Q: What isomer shift has been measured for Fe0.9824C0.0176 (martensite, vs alpha-Fe; Fe next-nearest neighbour to octahedral C, for Fe, 298 K)?
A: 0.148 mm/s.

Task: give the experimental result for GdFe2 (Fd-3m, powder, cubic Laves MgCu2 type, relative to alpha-Fe at room temperature, average over Fe sites, for Fe, 295 K).
Answer: isomer shift -0.08 mm/s

Task: give the experimental result for FeOOH (powder, goethite, against metallic iron; natural, in sedimentary rock, possibly Al/Ti substituted, for Fe, 78 K).
Answer: isomer shift 0.47 mm/s

Task: give the experimental result for CuAlTe2 (against ZnTe source, for Te).
Answer: isomer shift 0.1 mm/s

Q: What isomer shift has been measured for FeCl3(H2O)6 (against metallic iron, for Fe, 298 K)?
A: 0.442 mm/s.

Q: What isomer shift has been measured for EuGd2S4 (151Eu, Eu2+, against Eu2O3, for Eu, 298 K)?
A: -11.9 mm/s.

Task: give the experimental result for CsF (relative to BaAl4, corrected for zero-point motion, for Cs, 4.2 K).
Answer: isomer shift -0.278 mm/s

Task: give the experimental result for I2 (against ZnTe source, for I).
Answer: isomer shift 0.83 mm/s